Values from experiment

Researchers measured Pb (film, evaporated on cleaved Si in ultrahigh vacuum) and found that its work function is 4.25 eV.
Researchers measured Pt (mean of literature values, surface cleanliness less certain) and found that its work function is 5.36 eV.
Researchers measured W (Richardson value) and found that its work function is 4.54 eV.
When Ge (cubic, 300 K) is measured, the work function is 4.8 eV.
When CaO (apparent, from Richardson plot) is measured, the work function is 1.69 eV.
Researchers measured Pd and found that its work function is 5 eV.
Researchers measured W ((116) face) and found that its work function is 4.39 eV.
Researchers measured W ((120) face, clean substrate before CO adsorption) and found that its work function is 4.46 eV.
When Ni (apparent Richardson value, uncorrected for temperature dependence) is measured, the work function is 5.02 eV.
Researchers measured Li (Im-3m, film, (110) face, bcc, deposited on W(110), face not verified) and found that its work function is 3.06 eV.
When W (value at 0 K) is measured, the work function is 4.5 eV.
Researchers measured Al (Fm-3m, (110) face, fcc) and found that its work function is 4.28 eV.
Researchers measured Ca and found that its work function is 3 eV.
When W (Richardson work function, not temperature-corrected) is measured, the work function is 4.52 eV.
Researchers measured Rh (Richardson plot value with fitted A) and found that its work function is 4.81 eV.
When Cs is measured, the work function is 2.1 eV.
When C is measured, the work function is 4.5 eV.
When ZnO (approximate, electron transport layer) is measured, the work function is 4.3 eV.
Researchers measured MoSe2 (monolayer, n-type, transferred onto graphene on SiC, 298 K) and found that its work function is 4.3 eV.
When Zr (mean of literature values) is measured, the work function is 3.93 eV.
Researchers measured Mo ((110) face, bcc, clean surface, relative to the tip's average work function) and found that its work function is 5 eV.
Researchers measured Au (approximate) and found that its work function is 5.3 eV.
Researchers measured Th and found that its work function is 3.41 eV.
When Os ((10-10) face) is measured, the work function is 5.34 eV.